By experiment, one obtains for Al0.811Mg0.189 (Fm-3m, A1 (fcc), solid solubility limit) a unit cell of a = 4.118 Å.
Measurements on Cd3P2 (P42/nmc, Zn3P2 type) yield a unit cell of a = 8.76 Å, c = 12.3 Å.
By experiment, one obtains for Si3N4 (hexagonal) a unit cell of a = 7.748 Å.
Measurements on NH4H2PO4 (I-42d, tetragonal, KH2PO4 type, 298 K) yield a unit cell of a = 7.499 Å, c = 7.548 Å.
By experiment, one obtains for Sn2.7Mo15Se19 (R-3c, In2Mo15Se19 type, Sn content approximate) a unit cell of a = 9.78 Å, c = 57.54 Å.
By experiment, one obtains for (Lu0.5Y0.5)3Al5O12 (lightly Pr-doped, nominal composition) a unit cell of a = 11.959 Å.
Measurements on (NH4)4Mo8O26(H2O)4 (triclinic) yield a unit cell of c = 7.881 Å.
By experiment, one obtains for CeCO3F (P-62c, bastnaesite) a unit cell of a = 7.144 Å, c = 9.808 Å.
Measurements on P (α white, cubic) yield a unit cell of a = 18.5 Å.
Measurements on KFeF3 (perovskite, cubic or pseudocubic perovskite cell) yield a unit cell of a = 4.122 Å.
By experiment, one obtains for K2U6O19(H2O)11 (compreignacite) a unit cell of a = 7.16 Å, b = 12.16 Å, c = 14.88 Å.
By experiment, one obtains for Ni2FeAs2 (oregonite) a unit cell of a = 6.083 Å, c = 7.13 Å.